Values from experiment

Q: What unit cell has been measured for KCa4Si8O20F(H2O)8 (P4/mnc, fluorapophyllite)?
A: a = 8.969 Å, c = 15.706 Å.

Q: What unit cell has been measured for Ti3S4 (powder, monoclinic superstructure of NiAs type)?
A: a = 5.98 Å, b = 3.44 Å.

Task: give the experimental result for ZnO (P63mc, film, wurtzite, nanogranular sputtered film annealed at 600 C).
Answer: unit cell a = 3.248 Å, c = 5.207 Å

Q: What unit cell has been measured for HgF2 (Fm-3m, fluorite type (C1))?
A: a = 5.55 Å.

Task: give the experimental result for GaN (P63mc, 6e+19 carriers per cm³, wurtzite, n-type, O-doped bulk crystal, along a, 298 K).
Answer: unit cell a = 3.189 Å

Q: What unit cell has been measured for Cu5Se4 (athabascaite, orthorhombic)?
A: a = 8.227 Å, b = 11.982 Å, c = 6.441 Å.

Q: What unit cell has been measured for AgLa3SiSe7 (hexagonal)?
A: a = 10.817 Å, c = 6.064 Å.

Q: What unit cell has been measured for Na2S (orthorhombic, high-temperature form, approximate, obtained at high temperature)?
A: a = 15.94 Å, b = 16 Å, c = 16.18 Å.

Q: What unit cell has been measured for Cu2MnSn (cubic, CaF2-related)?
A: a = 6.17 Å.

Q: What unit cell has been measured for Na2ZrSi6O15(H2O)3 (elpidite, Pmma setting)?
A: c = 7.4 Å.

Task: give the experimental result for Sr1.96Eu0.04IrO4 (I41/acd, powder, tetragonal).
Answer: unit cell a = 5.494 Å, c = 25.806 Å

Task: give the experimental result for Ca(Sm0.5Ta0.5)O3 (monoclinic).
Answer: unit cell a = 4.05 Å, b = 4.04 Å, c = 4.05 Å

Q: What unit cell has been measured for Pa3O7F?
A: a = 6.947 Å, b = 12.03 Å, c = 4.203 Å.

Task: give the experimental result for VC0.593O0.242 (formula from chemical analysis).
Answer: unit cell a = 4.136 Å

Task: give the experimental result for CuAl6(PO4)4(OH)8(H2O)4 (turquois).
Answer: unit cell a = 7.49 Å, b = 9.95 Å, c = 7.69 Å

Task: give the experimental result for (ZrO2)0.8212(Y2O3)0.1788 (cubic, yttria-stabilized).
Answer: unit cell a = 5.162 Å